Reported measurements

When Ag3Pb2Sb3S8 (diaphorite, monoclinic, alternative axis setting) is measured, the unit cell is c = 5.89 Å. Researchers measured TlBiS2 (R-3m) and found that its unit cell is a = 4.1 Å, c = 21.9 Å. When SrBPO5 (trigonal) is measured, the unit cell is a = 6.85 Å. Researchers measured DyCoGe (TiNiSi type) and found that its unit cell is a = 6.89 Å, b = 4.2 Å, c = 7.26 Å. When LiRh (P-6m2, WC type) is measured, the unit cell is a = 2.65 Å, c = 4.36 Å. When Gd3Co (D0_11) is measured, the unit cell is a = 7.03 Å, b = 9.5 Å, c = 6.3 Å. When V2PC (P63/mmc, H-phase) is measured, the unit cell is a = 3.08 Å, c = 10.91 Å. When Al6(PO4)5(OH)3(H2O)23 (vashegyite) is measured, the unit cell is a = 10.75 Å, b = 14.97 Å, c = 22.68 Å. When LaF3 (tysonite) is measured, the unit cell is a = 7.19 Å, c = 7.37 Å. When ZrB12 (cubic dodecaboride) is measured, the unit cell is a = 7.41 Å. When LiAlSi2O6 (spodumene) is measured, the unit cell is a = 9.52 Å, b = 8.32 Å, c = 5.25 Å. Researchers measured Dy2SiO5 (monoclinic, unique axis c setting) and found that its unit cell is c = 6.79 Å. When NH4H2PO4 (tetragonal, point group -42m) is measured, the unit cell is a = 7.51 Å. Researchers measured Co (Fm-3m, fcc, high-temperature allotrope) and found that its unit cell is a = 3.54 Å. Researchers measured BaFe15O23 (X, 298 K) and found that its unit cell is a = 5.88 Å, c = 84.11 Å. Researchers measured Mn (α, cI58) and found that its unit cell is a = 8.91 Å. When Fe2.4C (P6322, ε, 298 K) is measured, the unit cell is a = 4.77 Å, c = 4.35 Å. When YOCl (P4/nmm, PbFCl type) is measured, the unit cell is a = 3.9 Å, c = 6.6 Å. When DyAl3 (HoAl3 type) is measured, the unit cell is a = 6.08 Å, c = 35.94 Å. Researchers measured Bi2Te3 (R-3m) and found that its unit cell is a = 4.38 Å, c = 30.57 Å. Researchers measured PrCr4Al8 (I4/mmm, CeMn4Al8 type) and found that its unit cell is a = 9.03 Å, c = 5.13 Å. When VS2 (P-3m1) is measured, the unit cell is a = 3.22 Å, c = 5.75 Å. When K3CoF6 (powder, indexed as cubic, lattice actually slightly distorted) is measured, the unit cell is a = 8.55 Å. When Ca10Ce29(CO3)39F29 (B19S10) is measured, the unit cell is a = 7.19 Å. Researchers measured La0.8Sr0.2Ga0.8Mg0.2O3 (powder, monoclinic perovskite, oxygen-deficient (O3-delta), nominal composition, sintered at 1300 C, impurity phases present) and found that its unit cell is b = 5.54 Å, c = 5.51 Å. Researchers measured Bi2CuO4 (P4/ncc, kusachiite) and found that its unit cell is a = 8.56 Å, c = 5.79 Å. When CeInAu2 (Fm-3m, Heusler type, cubic cell doubled relative to CsCl cell, 298 K) is measured, the unit cell is a = 7.09 Å. Researchers measured Tl (P63/mmc, α, hexagonal) and found that its unit cell is a = 3.46 Å, c = 5.53 Å. When Ca2.36Na0.82K0.33Al5.58Si12.35O36(H2O)16.14 (levyne) is measured, the unit cell is a = 13.34 Å, c = 22.95 Å. When Ti2Ni0.88Ir3.12B3 (298 K) is measured, the unit cell is a = 8.6 Å, b = 14.97 Å, c = 3.24 Å. When CuGaS2 (I-42d, chalcopyrite) is measured, the unit cell is a = 5.35 Å, c = 10.48 Å. Researchers measured YAlO3 (P63/mmc, (1,0)-type) and found that its unit cell is a = 3.68 Å, c = 10.52 Å.